Reported measurements

Q: What piezoelectric coefficient d12 has been measured for SiO2 (α-quartz)?
A: -2.3 pC/N.

Task: give the experimental result for NaH3(SeO3)2 (x perpendicular to b' and c', y = b', 193 K).
Answer: piezoelectric coefficient d12 34 pC/N